{"formula": "Al (solid at the melting point)", "source": "lab-measured", "density [g/cm³]": 2.6}
{"formula": "Cr2GeC", "source": "lab-measured", "density [g/cm³]": 6.9}
{"formula": "K2(UO2)2(Si2O5)3(H2O)4 (Pnna, weeksite, calculated from X-ray cell)", "source": "lab-measured", "density [g/cm³]": 4}
{"formula": "SrCO3 (Pnma, strontianite (aragonite type), calculated from X-ray cell)", "source": "lab-measured", "density [g/cm³]": 3.8}
{"formula": "UPb (298 K)", "source": "lab-measured", "density [g/cm³]": 14}
{"formula": "AgCuSe (eucairite (orthorhombic), 298 K)", "source": "lab-measured", "density [g/cm³]": 7.9}
{"formula": "UO2Cl2", "source": "lab-measured", "density [g/cm³]": 5.4}
{"formula": "(KH2PO3)2(H3PO3) (P-1, triclinic)", "source": "lab-measured", "density [g/cm³]": 2}
{"formula": "MgEr6Ge2S14 (hexagonal, calculated from lattice parameters)", "source": "lab-measured", "density [g/cm³]": 5.7}
{"formula": "As (gray)", "source": "lab-measured", "density [g/cm³]": 5.7}
{"formula": "NH4MnF3 (Pm-3m, cubic perovskite)", "source": "lab-measured", "density [g/cm³]": 2.8}
{"formula": "Ti (P63/mmc, α (hcp), 298 K)", "source": "lab-measured", "density [g/cm³]": 4.5}
{"formula": "Ca2Al2Si3O10(OH)2 (prehnite, natural mineral, minor Fe)", "source": "lab-measured", "density [g/cm³]": 2.9}
{"formula": "LiTm(MoO4)2(H2O)2 (powder, 298 K)", "source": "lab-measured", "density [g/cm³]": 4.2}
{"formula": "Mg3.66Al0.68Si3.66O12 (majorite-pyrope garnet, 298 K)", "source": "lab-measured", "density [g/cm³]": 3.5}
{"formula": "CaB2Si2O8 (danburite, from specific gravity)", "source": "lab-measured", "density [g/cm³]": 3}